KBa₂Ta₃O₁₀ is characterized by a band gap of about 3.5 eV. BaZnSnSe₄ has a band gap of around 1.88 eV.